Values from experiment

formula & method & extinction coefficient \\
\hline
Al (at 633 nm) & experiment & 7.37 \\
C (at 550 nm, graphite) & experiment & 1.94 \\
W (at 579 nm, bulk sample, 298 K) & experiment & 2.71 \\
GaAs (at 826.6 nm) & experiment & 0.08 \\
FeSi2 (film, at 253 nm, defect CsCl, metallic phase, epitaxial on Si) & experiment & 2.583 \\
Nb (at 551 nm) & experiment & 2.87 \\
Pd2Si (at 399.9 nm, hexagonal, along c) & experiment & 2.364 \\
H2O (at 83000 nm, ice, 263 K) & experiment & 0.22 \\
InSb (at 9500 nm) & experiment & 0.0019 \\
Au ((110) face, at 2480 nm, electropolished) & experiment & 16.61 \\
Au (film, at 200 nm, vacuum-deposited thin film) & experiment & 1.215 \\
Al (film, at 1500 nm, indicative, varies with preparation) & experiment & 12.69 \\
Cr3Si (film, at 210.1 nm, polycrystalline film) & experiment & 0.841 \\
Al (at 364.7 nm) & experiment & 4.396 \\
LiF (at 60 nm) & experiment & 0.73 \\
Ge2Sb2.5Te5 (film, at 830 nm, crystalline state) & experiment & 3.4 \\
Fe3O4 (at 590 nm) & experiment & 0.51 \\
InAs (at 508.1 nm) & experiment & 1.446 \\
InSb (at 400 nm) & experiment & 1.9 \\
Pd (film, at 435.8 nm, evaporated) & experiment & 2.4 \\
InSb (at 1064 nm) & experiment & 0.19 \\
Ca (at 563.18 nm) & experiment & 2.1 \\
Ni (at 200 nm, 298 K) & experiment & 1.54 \\
V (at 563.6 nm) & experiment & 2.8 \\
Ni (at 578 nm) & experiment & 3.51 \\
VSi2 (P6222, at 399.9 nm, C40, along c) & experiment & 2.468 \\
Ge (at 193 nm, 298 K) & experiment & 2.1 \\
VO2 (film, at 1000 nm, semiconducting state, 298 K) & experiment & 0.14 \\
SiO2 (amorphous, at 69.85 nm, glass) & experiment & 0.731 \\
K (film, at 253.6 nm, evaporated) & experiment & 0.049 \\
Sb (at 10000 nm, in the basal plane) & experiment & 3.9321 \\
Cr (film, at 1938 nm) & experiment & 5.04 \\